Rh (annealed) | experimental | linear thermal expansion coefficient 7.9 10⁻⁶/K
Pb (commercial purity, chemical lead, 298 K) | experimental | linear thermal expansion coefficient 29.3 10⁻⁶/K
Au (173 K) | experimental | linear thermal expansion coefficient 13 10⁻⁶/K
Al0.5Ga0.5PO4 (powder, low-cristobalite, along c) | experimental | linear thermal expansion coefficient 30.4 10⁻⁶/K
LiNbO3 (along c, 300 K) | experimental | linear thermal expansion coefficient 4 10⁻⁶/K
KGd(WO4)2 (monoclinic, along [001]) | experimental | linear thermal expansion coefficient 8.5 10⁻⁶/K
Ta (Im-3m, bcc, 293 to 1773 K) | experimental | linear thermal expansion coefficient 8 10⁻⁶/K
PuO2 (Fm-3m, fluorite, 293 to 1273 K) | experimental | linear thermal expansion coefficient 11 10⁻⁶/K
In2O3 (293 K) | experimental | linear thermal expansion coefficient 6.9 10⁻⁶/K
ZnS (P63mc, wurtzite 2H, average coefficient, 298 K) | experimental | linear thermal expansion coefficient 6.2 10⁻⁶/K
Pb (300 K) | experimental | linear thermal expansion coefficient 28.5 10⁻⁶/K
ZrN (Fm-3m, B1) | experimental | linear thermal expansion coefficient 6 10⁻⁶/K